Values from experiment

UO2 (ceramic, Cu auxiliary liquid, stoichiometry uncertain, 1773 K) by measurement -> mean surface energy 0.34 J/m²
MgO (in inert atmosphere, averaged over orientations, 298 K) by measurement -> mean surface energy 1 J/m²
Al (fcc) by measurement -> mean surface energy 1.14 J/m²
Mo by measurement -> mean surface energy 2.2 J/m²